| compound | unit cell, measured |
|---|---|
| PbSeO3 (monoclinic) | a = 4.552 Å, b = 5.525 Å, c = 6.633 Å |
| Ca2FeAlO5 (brownmillerite) | a = 5.584 Å, b = 14.6 Å, c = 5.374 Å |
| CsCl2I (R-3m, CsCl2I type, 299 K) | a = 6.328 Å, c = 12.216 Å |
| Ti2Ni (Fd-3m) | a = 11.301 Å |